Measured properties

- Si (longitudinal, 300 K): electron mass (experimental) 0.9 m_e
- Si (in-plane mass relevant to MOS inversion layer): electron mass (experimental) 0.19 m_e
- Cd3(As0.7P0.3)2 (2.7e+18 carriers per cm³, density-of-states, at the Fermi level, not band bottom, 300 K): electron mass (experimental) 0.053 m_e
- Si (conductivity (optical) mass, heavily Sb-doped n-type): electron mass (experimental) 0.258 m_e
- SiC (P63mc, film, 6H, n-type epitaxial layer, in the basal plane): electron mass (experimental) 0.42 m_e
- SiC (4H, longitudinal): electron mass (experimental) 0.29 m_e
- In0.53Ga0.47As (band edge, bulk): electron mass (experimental) 0.041 m_e
- ZnS (hexagonal): electron mass (experimental) 0.28 m_e